Measured properties

formula	melting point (measured) [K]
Sr8Ga16Ge30 (Pm-3n, type-I clathrate)	1073
Ag (freezing point)	1234.9
Ga2O3	2079
TiN	3290
HfB	2372
PbI2 (I)	685
CSe2	229.47
Tb (cubic)	1629
AgBr (approximate)	700
S (γ)	380
Ir (freezing point, IPTS-68 scale)	2720
Cs2SO4	1292
Ar (solid, triple point)	83.76
Mg2SiO4	2174
CsCl (beta, cubic)	918
AlBr3	371